Band gap
- AsOsZr: 0 eV
- PrOs4P12: 0 eV
- OsV3: 0 eV
- NdOs4As12: 0 eV